## Mo (calorimetric, 0 K)
Lab-measured results
Debye temperature: 459 K

## Bi2Te3 (R-3m, trigonal)
Lab-measured results
Debye temperature: 165 K

## NaCl (Fm-3m, rocksalt, best fit of Debye curve to heat capacity over the range, calorimetric, 25 to 664 K)
Lab-measured results
Debye temperature: 281 K

## KBr (extrapolated to 0 K, calorimetric, 0 K)
Lab-measured results
Debye temperature: 174 K

## NaCl (low-temperature limit, calorimetric, 0 K)
Lab-measured results
Debye temperature: 321 K

## Ti0.61Nb0.39 (calorimetric)
Lab-measured results
Debye temperature: 235 K

## Ba (low temperature, calorimetric)
Lab-measured results
Debye temperature: 116 K

## Si (diamond)
Lab-measured results
Debye temperature: 625 K